Experimental results

When KHF2 (for H-F) is measured, the bond length is 1.1 Å. When XePtF11 (Pnma, mean in PtF6 octahedron, for Pt-F) is measured, the bond length is 1.9 Å. Researchers measured TiO2 (for Ti-O) and found that its bond length is 2 Å. When SiO2 (amorphous, for Si-O) is measured, the bond length is 1.6 Å. Researchers measured InPO4(H2O)2 (four shorter bonds of six, for In-O) and found that its bond length is 2.1 Å. Researchers measured MgSiO3 (perovskite-type, mean of six Si-O in SiO6 octahedron, for Si-O) and found that its bond length is 1.8 Å. When NiF2 (rutile type, the four equal bonds of the octahedron, for Ni-F) is measured, the bond length is 2 Å. When Cd(NH3)4I4 (for Cd-N) is measured, the bond length is 2.3 Å. When W (Im-3m, bcc, nearest neighbours, for W-W, 298 K) is measured, the bond length is 2.7 Å. When U (α, oC4, for U-U, 298 K) is measured, the bond length is 2.8 Å. Researchers measured La0.7Sr0.3MnO3 (R-3c, ceramic, rhombohedral perovskite, for Mn-O, 298 K) and found that its bond length is 2 Å. Researchers measured CuPbAsS3 (seligmannite, shortest of 4 bonds, for Cu-S) and found that its bond length is 2.3 Å. Researchers measured BaCeO3 (perovskite, for Ce-O) and found that its bond length is 2.2 Å. Researchers measured Hf6TiSb4 (for Sb-Sb) and found that its bond length is 3.3 Å. Researchers measured Nb3SI7 (Pnma, within Nb3 cluster, two shorter edges, for Nb-Nb) and found that its bond length is 3 Å. When BaCrO3 (R-3m, 27R, Cr(4)-O(5), for Cr-O) is measured, the bond length is 1.9 Å.